Measured properties

By experiment, one obtains for UPd2Si2 (I4/mmm, ThCr2Si2 type) a Néel temperature of 133 K.
Measurements on LaTiO3 (Pnma, orthorhombic) yield a Néel temperature of 125 K.
Measurements on RbMnF3 (cubic perovskite) yield a Néel temperature of 83 K.
Measurements on HoBa2Cu3O6.77 (powder, Ho ordering, nuclear induced) yield a Néel temperature of 0.1 K.
By experiment, one obtains for MnAu (approximate; slow-cooled and quenched specimens) a Néel temperature of 500 K.
By experiment, one obtains for Fe2VSi (quenched from 1073 K, commensurate order, sample-dependent) a Néel temperature of 42 K.
By experiment, one obtains for CrN a Néel temperature of 280 K.
By experiment, one obtains for FeGe (P213, cubic B20 (FeSi type), conical magnetic order) a Néel temperature of 275 K.